Laboratory data

Q: What longitudinal speed of sound has been measured for W (along [111], 293 K)?
A: 5.2 km/s.

Q: What longitudinal speed of sound has been measured for KAlSi3O8 (microcline, normal to (001), natural sample)?
A: 7 km/s.